When HgI (tetragonal) is measured, the heat of fusion is 13.6 kJ/mol.
Researchers measured Cd and found that its heat of fusion is 6.41 kJ/mol.
When Li is measured, the heat of fusion is 2.929 kJ/mol.
When ZrF4 is measured, the heat of fusion is 64.2 kJ/mol.
When NaCl is measured, the heat of fusion is 29 kJ/mol.
When SeO3 is measured, the heat of fusion is 7.1 kJ/mol.
When BeO (P63mc, zincite (wurtzite)) is measured, the heat of fusion is 71.13 kJ/mol.
When PbI2 is measured, the heat of fusion is 25.1 kJ/mol.
When As2Te3 is measured, the heat of fusion is 55.8 kJ/mol.
Researchers measured InI3 (monoclinic) and found that its heat of fusion is 20.1 kJ/mol.
When Cd (distorted hcp) is measured, the heat of fusion is 6.1 kJ/mol.
Researchers measured Mg2Sn (Fm-3m, fluorite type) and found that its heat of fusion is 63.6 kJ/mol.
When Fe2SiO4 is measured, the heat of fusion is 92 kJ/mol.
Researchers measured AgCl and found that its heat of fusion is 13 kJ/mol.
When CdCl2 is measured, the heat of fusion is 30.21 kJ/mol.
Researchers measured MgSO4 and found that its heat of fusion is 15 kJ/mol.
Researchers measured Zn (99.995% purity) and found that its heat of fusion is 7.35 kJ/mol.
When Li is measured, the heat of fusion is 2.93 kJ/mol.
When Ge is measured, the heat of fusion is 38.6 kJ/mol.
Researchers measured Sn (I41/amd, white tin) and found that its heat of fusion is 7.1 kJ/mol.
Researchers measured CrF2 and found that its heat of fusion is 34 kJ/mol.
Researchers measured CaSiO3 (wollastonite, metastable melting at 1770 K) and found that its heat of fusion is 62 kJ/mol.
Researchers measured CaMgSi2O6 (diopside) and found that its heat of fusion is 138.5 kJ/mol.
When NiO is measured, the heat of fusion is 54.4 kJ/mol.